- K (at 589.3 nm, 298 K): reflectance (measured) 92 %
- CsBr (at 50000 nm): reflectance (measured) 4 %
- Al (at 400 nm, polished surface, 298 K): reflectance (measured) 92 %
- Pt (at 800 nm, thick layer): reflectance (measured) 70 %
- AgBi3S5 (C2/m, at 700 nm, pavonite, R1, lower of two polarised values): reflectance (measured) 42 %
- W (Im-3m, at 650 nm, bcc, 298 K): reflectance (measured) 52 %
- Ni (at 540 nm): reflectance (measured) 61 %
- PbCu4FeBiS6 (at 657 nm, miharaite, R2 of anisotropic section): reflectance (measured) 34 %
- FeAs2 (at 420 nm, löllingite, maximum): reflectance (measured) 56 %
- PbS (Fm-3m, at 640 nm, galena): reflectance (measured) 42 %
- GaAs (at 619.9 nm, derived from measured pseudo-optical function): reflectance (measured) 35 %
- As2S3 (at 546 nm, orpiment, R2, maximum for polarised light, polished section): reflectance (measured) 28 %